Measured properties

Researchers measured Cd3As2 (α, density-of-states) and found that its electron mass is 0.046 m_e.